Experimental results

## LaAl2 (298 K)
Experimental results
formation enthalpy: -151 kJ/mol

## Mn(OH)2 (amorphous, 298 K)
Experimental results
formation enthalpy: -695 kJ/mol

## NaAlSi3O8 (albite, 298.15 K)
Experimental results
formation enthalpy: -3940 kJ/mol

## FePO4(H2O)2 (Pbca, strengite, 298.15 K)
Experimental results
formation enthalpy: -1890 kJ/mol